Reported measurements

Task: give the experimental result for HfC (Fm-3m, NaCl type, 298 K).
Answer: formation enthalpy -226 kJ/mol

Task: give the experimental result for CoSO4 (298 K).
Answer: formation enthalpy -888 kJ/mol

Task: give the experimental result for Ca(NH2)2 (298.15 K).
Answer: formation enthalpy -383 kJ/mol

Task: give the experimental result for NiSb2 (ε).
Answer: formation enthalpy -74 kJ/mol

Task: give the experimental result for Mg3Si2O5(OH)4 (chrysotile, 298.15 K).
Answer: formation enthalpy -4360 kJ/mol

Task: give the experimental result for TeCl4 (298 K).
Answer: formation enthalpy -324 kJ/mol

Q: What formation enthalpy has been measured for NaCl (standard enthalpy)?
A: -411 kJ/mol.

Task: give the experimental result for GeO2.
Answer: formation enthalpy -561 kJ/mol

Task: give the experimental result for Ni(ClO3)2(H2O)6 (Pa-3, 298 K).
Answer: formation enthalpy -1980 kJ/mol

Q: What formation enthalpy has been measured for Li2C2 (298 K)?
A: -59 kJ/mol.

Q: What formation enthalpy has been measured for Ca3Al2O6 (298 K)?
A: -3580 kJ/mol.

Task: give the experimental result for Ca2MgSi2O7 (akermanite, 298.15 K).
Answer: formation enthalpy -3860 kJ/mol

Q: What formation enthalpy has been measured for HfRh (calorimeter at 1400 K)?
A: -192 kJ/mol.

Task: give the experimental result for Al2O3.
Answer: formation enthalpy -1680 kJ/mol

Task: give the experimental result for HfOs.
Answer: formation enthalpy -93 kJ/mol

Task: give the experimental result for Sr3N2 (298 K).
Answer: formation enthalpy -393 kJ/mol

Q: What formation enthalpy has been measured for TlCl3(H2O)4 (298 K)?
A: -1540 kJ/mol.

Task: give the experimental result for Sr2TiO4 (298 K).
Answer: formation enthalpy -2290 kJ/mol

Q: What formation enthalpy has been measured for PtO2 (298 K)?
A: -134 kJ/mol.

Task: give the experimental result for ReCl3 (298 K).
Answer: formation enthalpy -264 kJ/mol

Task: give the experimental result for As2O3 (298 K).
Answer: formation enthalpy -654 kJ/mol

Q: What formation enthalpy has been measured for UO2.3333 (β, assessed value, shifted 1 kJ/mol for phase stability, 298.15 K)?
A: -1140 kJ/mol.

Q: What formation enthalpy has been measured for KMnO4 (298 K)?
A: -814 kJ/mol.

Task: give the experimental result for Tb(IO3)3 (298.15 K).
Answer: formation enthalpy -1360 kJ/mol

Task: give the experimental result for NbBr5 (298 K).
Answer: formation enthalpy -556 kJ/mol

Q: What formation enthalpy has been measured for BeBr2(NH3)10 (298.15 K)?
A: -1460 kJ/mol.

Task: give the experimental result for CsClO4 (Pnma, H0_2, 298.15 K).
Answer: formation enthalpy -434 kJ/mol

Q: What formation enthalpy has been measured for BaO2 (298 K)?
A: -629 kJ/mol.

Task: give the experimental result for CaH2 (Pnma, α, PbCl2 type, 298 K).
Answer: formation enthalpy -184 kJ/mol

Task: give the experimental result for Na5Pb2 (298 K).
Answer: formation enthalpy -143 kJ/mol

Task: give the experimental result for Cs2NpO2Cl4 (298.15 K).
Answer: formation enthalpy -2060 kJ/mol

Q: What formation enthalpy has been measured for KNO2 (R-3m, 298 K)?
A: -370 kJ/mol.